Measured properties

Q: What formation enthalpy has been measured for TiB2 (298 K)?
A: -73 kcal/mol.

Q: What formation enthalpy has been measured for Ag2SO4 (298 K)?
A: -170 kcal/mol.

Q: What formation enthalpy has been measured for Co(NH3)6Cl2 (298 K)?
A: -238 kcal/mol.

Task: give the experimental result for Cd(OH)2 (crystalline state marked uncertain, 298 K).
Answer: formation enthalpy -133 kcal/mol

Task: give the experimental result for Cr2N (hexagonal close-packed, N superlattice, 298 K).
Answer: formation enthalpy -31 kcal/mol

Task: give the experimental result for Cu(ClO4)2(H2O)6 (298.15 K).
Answer: formation enthalpy -461 kcal/mol

Q: What formation enthalpy has been measured for Fe2SiO4 (298 K)?
A: -344 kcal/mol.

Q: What formation enthalpy has been measured for Ta2N (298 K)?
A: -65 kcal/mol.

Q: What formation enthalpy has been measured for Mn(IO3)2 (298 K)?
A: -161 kcal/mol.

Task: give the experimental result for CaSiO3 (wollastonite, 298 K).
Answer: formation enthalpy -391 kcal/mol

Task: give the experimental result for GdCl3 (298 K).
Answer: formation enthalpy -245 kcal/mol

Q: What formation enthalpy has been measured for MoO2 (298 K)?
A: -140 kcal/mol.